Values from experiment

[lab-measured] Co0.6Fe0.4 (polycrystal, composition in %, 298 K): saturation magnetostriction = 68 10⁻⁶
[lab-measured] Ni0.588Fe0.412 (60 wt% Ni, along [111]): saturation magnetostriction = 22 10⁻⁶
[lab-measured] Fe80.5B12Si7C0.5 (amorphous): saturation magnetostriction = 30 10⁻⁶
[lab-measured] Fe3O4 (polycrystal, spinel, 298 K): saturation magnetostriction = 40 10⁻⁶
[lab-measured] CoFe2O4 (Fd-3m, ceramic, spinel, non-oriented, sintered from nanosized powder): saturation magnetostriction = -300 10⁻⁶
[lab-measured] Y3Fe4.3Sc0.7O12 (garnet, along [111], 77 K): saturation magnetostriction = -1.45 10⁻⁶
[lab-measured] Fe78Si6B16 (amorphous, melt-quenched ribbon, 298 K): saturation magnetostriction = 37.6 10⁻⁶
[lab-measured] Tb (P63/mmc, hcp, 78 K): saturation magnetostriction = 1230 10⁻⁶
[lab-measured] NiFe2O4 (polycrystal, 298 K): saturation magnetostriction = -27 10⁻⁶
[lab-measured] Fe80B15Si5 (amorphous): saturation magnetostriction = 30 10⁻⁶
[lab-measured] Eu3Fe5O12 (along [100], 298 K): saturation magnetostriction = 21 10⁻⁶
[lab-measured] (MnO)13(MgO)44(Fe2O3)43 (nominal oxide composition, along [100], 300 K): saturation magnetostriction = -32 10⁻⁶
[lab-measured] Fe73Cr10B17 (amorphous, melt-spun metallic glass, 298 K): saturation magnetostriction = 3 10⁻⁶
[lab-measured] Ni95.3Co0.7V3.5 (polycrystal, 290 K): saturation magnetostriction = -15.5 10⁻⁶
[lab-measured] Fe2O3 (powder, γ, single-domain recording particles): saturation magnetostriction = -5 10⁻⁶
[lab-measured] Fe (polycrystal, bcc, 298 K): saturation magnetostriction = -4 10⁻⁶